PuBe13 is metallic, so its band gap is 0 eV.

PuRu2 is a metal, with no band gap.